{"formula": "CeO0.5F0.5BiS2 (low temperature, coexists with superconductivity)", "source": "measured", "magnetic order": "ferromagnetic"}